Values from experiment

compound	optical gap (measured) [eV]
SiO2 (amorphous, film, optical absorption)	8.5
Cu2Te	1.08
EuO (fcc, 4f7 to 5d t2g gap)	1.12
Fe2O3 (crystalline)	1.9
CdS (film, direct, chemical bath [S]/[Cd] = 2, Tauc plot)	2.39
GeO2 (amorphous, approximate, photoconductivity)	5.0
InBi0.025As0.105Sb0.870 (film, epilayer on GaAs, direct-gap absorption fit, optical absorption, 298 K)	0.11
GaSb (300 K)	0.68
KF (band gap or two-photon absorption threshold)	10.9
HgCr2S4 (optical absorption edge, 280 K)	1.4
WO3 (film, Tauc plot)	2.63
Zn0.5Mg0.5Ga2O4 (Fd-3m, spinel, pseudo-direct, optical absorption)	4.75